composition	refractive index (lab-measured)
Na6CO3(SO4)2 (at 589 nm, burkeite, greatest principal value)	1.493